Measured properties

Experiment gives CrSi2 a melting point of 1460 °C.

Experiments find that Mn2P has a melting point of 1315 °C.

Experiments find that Ca(NO3)2(H2O)4 (modification II) has a melting point of 42.6 °C.

Experiment gives VOF3 a melting point of 300 °C.

Experiments find that CsCl2I has a melting point of 230 °C.

Experiments find that SiF4 (sublimes below this at 1 atm) has a melting point of -90 °C.

Experiment gives CaV2O5 a melting point of 724 °C.

Experiments find that CaO (adopted intermediate of three solar-furnace measurements, uncertainty 50 K) has a melting point of 2927 °C.